Reported measurements

When MgFe2O4 (Fd-3m, spinel, inverse spinel) is measured, the magnetic order is ferrimagnetic.

When FeCl2 (crystalline) is measured, the magnetic order is antiferromagnetic.

Researchers measured ErTiO3 (Pnma, perovskite, Er Fz antiparallel to Ti Fz) and found that its magnetic order is ferrimagnetic.

When BaCoO2.85 (2H layered hexagonal) is measured, the magnetic order is antiferromagnetic.

Researchers measured Tm (P63/mmc, hcp, below 40 K, four spins up three down along c) and found that its magnetic order is ferrimagnetic.

Researchers measured La0.75Ca0.25MnO3 (orthorhombic O*) and found that its magnetic order is ferromagnetic.

When LaCrO3 (orthorhombic perovskite) is measured, the magnetic order is antiferromagnetic.

Researchers measured NaFe4Sb12 (Im-3, filled skutterudite) and found that its magnetic order is ferromagnetic.